Laboratory data

- Zr7Ni10 (Ni-rich off-stoichiometric, unannealed alloy): unit cell (measured) a = 12.356 Å, b = 9.162 Å, c = 9.194 Å
- Mn0.9Ge0.1Te (Fm-3m, cubic, high-temperature, 1208 K): unit cell (measured) a = 6.003 Å
- YBa2Cu2.94Ni0.06O7.00 (orthorhombic 1-2-3): unit cell (measured) a = 3.822 Å, b = 3.892 Å, c = 11.674 Å
- CePt0.9Ga3.1 (I4/mmm, BaAl4 type): unit cell (measured) a = 4.312 Å, c = 10.518 Å
- HoMn2 (P63/mmc, MgZn2 type (C14)): unit cell (measured) a = 5.316 Å, c = 8.673 Å
- Ca10(PO4)6F2 (P63/m, apatite): unit cell (measured) c = 6.882 Å
- PtSi (orthorhombic): unit cell (measured) a = 5.92 Å, b = 5.584 Å, c = 3.596 Å
- Ti3O5 (λ): unit cell (measured) b = 3.793 Å, c = 9.986 Å
- Na2Ti2As2O (I4/mmm, anti-K2NiF4 type): unit cell (measured) a = 4.07 Å, c = 15.288 Å
- Ba4Nb14O23: unit cell (measured) a = 20.807 Å, b = 12.452 Å, c = 4.151 Å
- As (hexagonal axes, 299 K): unit cell (measured) a = 3.76 Å, c = 10.548 Å
- Y2.90Mn0.10Fe4.90Si0.10O12 (Ia-3d, garnet): unit cell (measured) a = 12.368 Å
- BaZnSnSe4 (orthorhombic): unit cell (measured) a = 22.24 Å, b = 22.705 Å, c = 13.197 Å
- (Y0.96Eu0.04)2O3 (film, cubic, approximate, [111]-oriented film on quartz): unit cell (measured) a = 10.664 Å
- HCN (phase II (orthorhombic, low-temperature)): unit cell (measured) a = 4.13 Å, b = 4.85 Å, c = 4.34 Å
- Yb2Mg3(SiO4)3 (Ia-3d, garnet): unit cell (measured) a = 12.02 Å
- CuFe2S3 (E9e cubanite): unit cell (measured) a = 6.23 Å, b = 11.12 Å, c = 6.46 Å
- Na3In(PO4)2 (α (low-temperature, monoclinic), alternative cell setting): unit cell (measured) a = 5.141 Å, b = 18.197 Å, c = 7.136 Å
- NaF (Fm-3m, rock salt): unit cell (measured) a = 4.629 Å
- Fe3Si4O10(OH)2 (minnesotaite, 298 K): unit cell (measured) b = 9.42 Å
- Gd2S3 (α (orthorhombic)): unit cell (measured) a = 7.338 Å, c = 3.932 Å
- LiGe2N3 (wurtzite-related): unit cell (measured) a = 9.523 Å, b = 5.497 Å, c = 5.041 Å
- HoCrB4 (298 K): unit cell (measured) b = 11.48 Å, c = 3.444 Å
- Na3P3O9: unit cell (measured) a = 13.214 Å, b = 7.708 Å, c = 7.928 Å